Measured properties

- Co (sample contained 2.5% Fe, 298 K): standard entropy (experimental) 7.18 cal/(mol K)